Reported measurements

## KH2PO4 (373 K)
Measured results
piezoelectric coefficient d36: 16.8 pC/N

## HIO3 (α)
Measured results
piezoelectric coefficient d36: 28 pC/N

## NH4H2PO4 (z-cut, face shear mode)
Measured results
piezoelectric coefficient d36: 48 pC/N

## KH2PO4 (258 K)
Measured results
piezoelectric coefficient d36: 26 pC/N